Values from experiment

V (for V, 1633 to 2103 K) | experimental | activation energy of diffusion 394 kJ/mol
NaAlSi3O8 (albite, 86Sr tracer, Ab98, in air, for Sr, along perpendicular to (001), 843 to 1353 K) | experimental | activation energy of diffusion 272 kJ/mol
Fe (α, approximate value, self-diffusion, for Fe) | experimental | activation energy of diffusion 250 kJ/mol